composition, source, linear thermal expansion coefficient [10⁻⁶/K]
"Cr7C3 (film, 298 K)", experimental, 10
"Al2O3 (α, in the basal plane, 298 K)", experimental, 5
Ni3Si (643 to 1043 K), experimental, 11.5
"Mg2SiO4 (ceramic, sintered, bulk density 2.8 g/cm3, 298 to 973 K)", experimental, 12
"SiC (P63mc, 4H)", experimental, 4.47
"LiAlSiO4 (eucryptite, along c)", experimental, -17.5
"Be (P63/mmc, hcp, in the basal plane, 293 K)", experimental, 12.3
Pt (373 K), experimental, 9.1
"ZrBe13 (ceramic, mean up to 1783 K)", experimental, 17.7
"Mn (β, 100 K)", experimental, 14.8
"BN (ceramic, α (hexagonal))", experimental, 2.7
"Ni (Fm-3m, fcc)", experimental, 13.2
"LiAlSiO4 (along c, 293 to 1073 K)", experimental, -17.6
UO2 (1073 to 1533 K), experimental, 12.9
"Al2O3 (ceramic, high-alumina ceramic, 99.7% Al2O3 + 0.25% MgO, 273 to 773 K)", experimental, 7.3
"HgTe (F-43m, zincblende, 293 K)", experimental, 4.8